Laboratory data

formula & method & unit cell \\
\hline
BaPb0.5Sb0.5O3 (perovskite, pseudocubic cell, true symmetry lower) & experiment & a = 4.25 Å \\
Ta0.395Rh0.605 (α1, orthorhombic) & experiment & a = 2.82 Å, b = 4.74 Å, c = 13.55 Å \\
In0.90Sb0.90Zn0.10S0.10 (F-43m, powder, sphalerite, 293 K) & experiment & a = 6.45 Å \\
BN (hexagonal (layered)) & experiment & a = 2.5 Å, c = 6.66 Å \\
Ca2AsO4Cl (spodiosite) & experiment & a = 6.32 Å, b = 7.11 Å, c = 11.06 Å \\
MgWO4 (wolframite type) & experiment & a = 4.68 Å, b = 5.66 Å, c = 4.92 Å \\
Fe3BO6 & experiment & b = 8.55 Å, c = 4.47 Å \\
GdF3 (P-3c1, hexagonal LaF3 type, high-temperature modification) & experiment & a = 7.06 Å, c = 7.2 Å \\